AgAlTe2 (Eg = 2.27 eV) is a semiconductor.

The accepted value for the bandgap of AgLa3GeS7 is about 2.5 eV.